Measured properties

| compound | melting point [°C], experimental |
|---|---|
| OsO4 (monoclinic) | 41 |